How wide is the band gap in Tl3TaS4? It's around 2.6 eV.

Tl2GeS3 is a semiconductor whose band gap is 2.3 eV.